Values from experiment

Ce2Ti2O7 (film, pseudo-pyrochlore) by measurement -> static permittivity 49
SiO2 (α-quartz, average over crystal directions) by measurement -> static permittivity 4.5
Pb0.4Ca0.6(Mg0.3333Nb0.6667)0.95Sn0.05O3 (ceramic, at 5 GHz) by measurement -> static permittivity 57
SiO2 (amorphous, film, at 1 kHz, 293 K) by measurement -> static permittivity 3.9
PbZn0.3067Nb0.6133Ti0.08O3 (along [111]) by measurement -> static permittivity 2150
Ba3CoTa2O9 (ceramic, perovskite, microwave frequency) by measurement -> static permittivity 25
BaTiO3 (P4mm, tetragonal, constant stress, [111]-poled engineered domains, 7 um domain size, along [111]) by measurement -> static permittivity 2760
SiO2 (amorphous, fused quartz) by measurement -> static permittivity 3.9
Pb0.6Ba0.4Nb2O6 (ceramic) by measurement -> static permittivity 1190
BeO by measurement -> static permittivity 7.3
SiO2 (α-quartz, free (constant stress), along c) by measurement -> static permittivity 4.6
Mg2Al4Si5O18 (ceramic, at microwave frequency) by measurement -> static permittivity 6.2
BaTiO3 (cubic, at 1 MHz, 548 K) by measurement -> static permittivity 656
MgSiO3 (P21/c, clinoenstatite) by measurement -> static permittivity 6
Pr2O3 (hexagonal, bulk value) by measurement -> static permittivity 15
Ca0.28Sm0.28Li0.15Nd0.15TiO3 (ceramic, microwave frequency, sintered at 1200 C) by measurement -> static permittivity 99
BaSO4 (orthorhombic, along [100], 298 K) by measurement -> static permittivity 7.6
LiTaO3 (constant strain (clamped), along a) by measurement -> static permittivity 42
Pb0.988(Ti0.48Zr0.52)0.976Nb0.024O3 (ceramic, poled, perpendicular to poling axis, constant strain (clamped)) by measurement -> static permittivity 916
TiO2 (film, polycrystalline MOCVD film on sulfide-treated GaAs, postmetallization annealed) by measurement -> static permittivity 66
Al2O3 (ceramic, 99.5% alumina, at 1 MHz) by measurement -> static permittivity 9.9
Al2O3 (temperature doubtful, printed as about 20 K) by measurement -> static permittivity 9.5
KCl (powder, at 63 MHz, powder value converted to compact solid, 291 K) by measurement -> static permittivity 4.9
NH4H2PO4 (tetragonal paraelectric, along a, 293 K) by measurement -> static permittivity 58
AlP (F-43m) by measurement -> static permittivity 9.8
Ca0.2Li0.25Nd0.35La0.1TiO3 (ceramic, microwave) by measurement -> static permittivity 110
SiO2 (eps22, at 94 GHz, along b, 298 K) by measurement -> static permittivity 4.4
BaTiO3 (ceramic, poled ceramic, unclamped, along perpendicular to poling axis) by measurement -> static permittivity 1450
Al2O3 (ceramic, α, 99.5% Al2O3 ceramic, at 1 MHz) by measurement -> static permittivity 11
Ba4LaTiTa3O15 (ceramic, at microwave frequency) by measurement -> static permittivity 42
Al2O3 (R-3c, corundum, synthetic ruby, Cr-doped, along c, 298 K) by measurement -> static permittivity 11
Si3N4 (amorphous, film) by measurement -> static permittivity 7.6